composition & method & magnetic order \\
\hline
Fe7Se8 (ordered NiAs type) & experiment & ferrimagnetic \\
Fe0.90Si0.10 & experiment & ferromagnetic \\
Cu2MnGa & experiment & ferromagnetic \\
YbAs & experiment & antiferromagnetic \\
CeAl2 (cubic, complex order at low temperature) & experiment & antiferromagnetic \\
LaMnO3 (A-type, with weak parasitic ferromagnetism) & experiment & antiferromagnetic \\
BiCoO3 (P4mm, tetragonal perovskite) & experiment & antiferromagnetic \\
CeInAg2 (Fm-3m, L21 Heusler, first-type) & experiment & antiferromagnetic \\
DyCu6Al6 (I4/mmm, ThMn12 type) & experiment & antiferromagnetic \\
Ba2Mg2Fe12O22 (Y-type hexaferrite, screw-like or longitudinal conical, zero field) & experiment & ferrimagnetic \\
Fe0.26TaS2 & experiment & ferromagnetic \\
YMn6Ge6 & experiment & antiferromagnetic \\
KNiF3 (cubic) & experiment & antiferromagnetic \\
ZrZn2 (Fd-3m, MgCu2 type, weak ferromagnet) & experiment & ferromagnetic \\
Fe2O3 (α, haematite) & experiment & antiferromagnetic \\
MnAlF5 & experiment & antiferromagnetic \\
Fe5Si3 (P63/mcm, D8_8 (Mn5Si3 type)) & experiment & ferromagnetic \\
CuCrSe2 (rhombohedral) & experiment & antiferromagnetic \\
Sr0.33Ca0.67LaMnTiO6 (rhombohedrally distorted perovskite) & experiment & ferromagnetic \\
Ti0.8Co0.2O2 (monolayer, delaminated nanosheets, ferromagnetic at room temperature) & experiment & ferromagnetic \\
LaMn7O12 (AA'3B4O12 perovskite) & experiment & antiferromagnetic \\
Ni36Co14Mn40Sn10 & experiment & ferromagnetic \\
Gd2Ti2O7 (Fd-3m, pyrochlore, complex long-range order) & experiment & antiferromagnetic \\
CaCoO3 (Pnma, orthorhombic perovskite) & experiment & antiferromagnetic \\
CrF3 (R-3c, VF3 type, canted) & experiment & antiferromagnetic \\
MnTe (F-43m, zinc blende) & experiment & antiferromagnetic \\
U2N2Bi (tetragonal) & experiment & ferromagnetic \\
Fe (amorphous, film) & experiment & ferromagnetic \\
TmMnO3 (hexagonal) & experiment & antiferromagnetic \\
Bi0.7Ca0.3FeO2.85 (ceramic, 298 K) & experiment & antiferromagnetic \\
Ge0.91Mn0.09Te & experiment & ferromagnetic \\
FeSi0.5Ge0.5 (P213, polycrystal, cubic FeSi type) & experiment & ferromagnetic \\